{"formula": "Ca0.85Nd0.1Ti0.5Mg0.1667Nb0.3333O3 (ceramic, microwave frequency)", "source": "experimental", "static permittivity": 54}
{"formula": "Fe2O3 (haematite)", "source": "experimental", "static permittivity": 25}
{"formula": "SiO2 (film, at 1 kHz, 293 K)", "source": "experimental", "static permittivity": 3.9}
{"formula": "ZrS2 (P-3m1, CdI2 type, from oscillator fit to reflectance, in the basal plane, 298 K)", "source": "experimental", "static permittivity": 34.5}
{"formula": "Ca3Ti2O7 (ceramic, at 1 MHz, 298 K)", "source": "experimental", "static permittivity": 55}
{"formula": "HfO2 (film, reactive e-beam evaporated on AlGaN/GaN)", "source": "experimental", "static permittivity": 23}
{"formula": "KH2PO4 (tetragonal -42m, clamped, in the basal plane)", "source": "experimental", "static permittivity": 44}
{"formula": "AlPO4 (berlinite, constant stress, along c)", "source": "experimental", "static permittivity": 4.62}
{"formula": "NaCl (Fm-3m, halite, 100 Hz to 10 MHz)", "source": "experimental", "static permittivity": 5.9}
{"formula": "BN (P63/mmc, hexagonal, along a)", "source": "experimental", "static permittivity": 6.85}
{"formula": "LiTaO3 (R3c, clamped, along c)", "source": "experimental", "static permittivity": 42}
{"formula": "BaTiO3 (tetragonal, single-domain, constant strain (clamped), along a, 298 K)", "source": "experimental", "static permittivity": 2000}
{"formula": "AlAs (zincblende)", "source": "experimental", "static permittivity": 10}
{"formula": "Ta2O5 (film, anodised thin film)", "source": "experimental", "static permittivity": 27}
{"formula": "PbZr0.5Ti0.5O3 (film, sol-gel film on Pt)", "source": "experimental", "static permittivity": 1200}
{"formula": "PbTiO3 (film, at 1 kHz, 2 mol% Nb doped, (001) oriented, along c)", "source": "experimental", "static permittivity": 200}